Measured properties

Researchers measured PbSnS2 (teallite, germanium sulfide type) and found that its unit cell is a = 4.27 Å, b = 11.42 Å, c = 4.09 Å.
Researchers measured Dy4(SiS4)3 (monoclinic) and found that its unit cell is a = 9.81 Å, b = 10.94 Å, c = 16.36 Å.
Researchers measured BaFe2O4 (orthorhombic) and found that its unit cell is a = 19.02 Å, b = 5.38 Å, c = 8.45 Å.
When Cu2CdSnSe4 (tetragonal) is measured, the unit cell is c = 11.4 Å.
Researchers measured K3NbOF6 (powder, cubic) and found that its unit cell is a = 8.95 Å.
Researchers measured LiAlSiO4 (P6422, β-eucryptite) and found that its unit cell is a = 10.49 Å, c = 11.17 Å.
When NaHSeO3 is measured, the unit cell is a = 21.98 Å, b = 5.79 Å, c = 10.28 Å.
When Sr(Co0.5U0.5)O3 (Fm-3m, (NH4)3FeF6 type) is measured, the unit cell is a = 8.19 Å.
Researchers measured Mg(OH)1.5Cl0.5 (P-3m1, C6 type) and found that its unit cell is a = 3.25 Å, c = 5.75 Å.
When (NH4)3AlF6 (J2_1 or related) is measured, the unit cell is a = 8.92 Å.
Researchers measured MoPt (B19) and found that its unit cell is a = 4.47 Å, b = 2.73 Å, c = 4.91 Å.
Researchers measured Ce11Hg45 (Sm11Cd45 type) and found that its unit cell is a = 21.86 Å.
When CaScAlSiO6 (powder, clinopyroxene, doped with 0.08 Tb3+ and 0.01 Sm3+ per formula unit) is measured, the unit cell is a = 9.89 Å, b = 9 Å, c = 5.45 Å.
Researchers measured Zn5(CO3)2(OH)6 (hydrozincite) and found that its unit cell is a = 13.48 Å, b = 6.32 Å, c = 5.37 Å.
When Cs3CoBr5 (tetragonal, Cs3CoCl5 type) is measured, the unit cell is a = 9.62 Å, c = 15.16 Å.
Researchers measured Cs2Pt3S4 (orthorhombic Cs2Pt3S4 type) and found that its unit cell is a = 10.86 Å, b = 13.6 Å, c = 6.39 Å.